Values from experiment

compound, source, unit cell
SiO2 (fibrous silica), experimental, "a = 4.72 Å, b = 8.36 Å, c = 5.16 Å"
"CrSe1.44 (powder, NiAs type, Cr-rich limit of gamma phase, about 59 at.% Se)", experimental, "a = 3.61 Å, c = 5.79 Å"
LaCrO3 (orthorhombic), experimental, c = 7.753 Å
TmP5O14 (type II), experimental, "a = 12.84 Å, b = 12.73 Å, c = 12.38 Å"